Mo (measured up to 473 K, for O) | lab-measured | activation energy of diffusion 130 kJ/mol
Fe3Al (Pm-3m, B2, approximate composition, for Fe) | lab-measured | activation energy of diffusion 232 kJ/mol
KCl (for Tl, 500 to 730 K) | lab-measured | activation energy of diffusion 23 kJ/mol
NiO (self-diffusion, approximate consensus of several studies, for Ni) | lab-measured | activation energy of diffusion 209.34 kJ/mol